{"formula": "Rb2Mo6Te6 (P63/m)", "source": "measured", "unit cell": "a = 9.76 Å, c = 4.6 Å"}